{"formula": "MgO (Fm-3m, rock salt, 293 K)", "source": "lab-measured", "volume thermal expansion coefficient [10⁻⁶/K]": 30.9}
{"formula": "Fe (373 K)", "source": "lab-measured", "volume thermal expansion coefficient [10⁻⁶/K]": 38}
{"formula": "KBr (mean over range, 194 to 273 K)", "source": "lab-measured", "volume thermal expansion coefficient [10⁻⁶/K]": 110}
{"formula": "CaCO3 (R-3c, calcite (Iceland spar), 323 to 333 K)", "source": "lab-measured", "volume thermal expansion coefficient [10⁻⁶/K]": 14.47}
{"formula": "Br2 (solid, at about 0.9 of melting temperature)", "source": "lab-measured", "volume thermal expansion coefficient [10⁻⁶/K]": 267}
{"formula": "SO3 (mean over range, 83 to 195 K)", "source": "lab-measured", "volume thermal expansion coefficient [10⁻⁶/K]": 280}
{"formula": "HgI2 (above the red-yellow transition at 127 C, 403 to 411.2 K)", "source": "lab-measured", "volume thermal expansion coefficient [10⁻⁶/K]": 235}
{"formula": "FeMnSiO4 (Pnma, olivine, 293 to 1273 K)", "source": "lab-measured", "volume thermal expansion coefficient [10⁻⁶/K]": 33.8}